NaBiO₃ (E_g = 2.6 eV) is a semiconductor. For NaSn0.5Fe0.5S2, the band gap is about 1.5 eV.